Values from experiment

## GeSe2 (amorphous, film, PECVD, annealed at 250 C, Tauc plot)
Lab-measured results
optical gap: 2.27 eV

## ZnSe (film, cubic, layer in ZnSe/ZnS bilayer, optical transmission)
Lab-measured results
optical gap: 2.61 eV

## CuInS2 (film, sputtered and sulfurised at 500 C)
Lab-measured results
optical gap: 1.44 eV

## Ba0.7Sr0.3TiO3 (film, perovskite, on quartz substrate, UV-Vis transmittance)
Lab-measured results
optical gap: 3.7 eV

## ZnS (film, 3% Co-doped, SILAR-grown)
Lab-measured results
optical gap: 3.9 eV

## CdO (film, direct, chemical bath deposited, sample Y)
Lab-measured results
optical gap: 2.03 eV

## CuInS2 (I-42d, film, chalcopyrite, direct, nanocrystalline, 9.8 nm crystallites, grown at 190 C, UV-vis Tauc plot)
Lab-measured results
optical gap: 1.54 eV

## GeS2 (amorphous, film, obliquely deposited, before annealing, fit exponent n = 0.38, optical absorption)
Lab-measured results
optical gap: 2.24 eV

## Si0.9H0.1 (amorphous, film, a-Si:H, 10 at.% H by infrared, light-soaked, deposited at 325 C, Tauc plot)
Lab-measured results
optical gap: 1.65 eV

## CuCrO2 (film, Mg and N co-doped, p-type, RF sputtered)
Lab-measured results
optical gap: 3.25 eV

## YbFeO3 (orthorhombic)
Lab-measured results
optical gap: 2.1 eV

## In2Te3 (near 0 K, absorption)
Lab-measured results
optical gap: 1.15 eV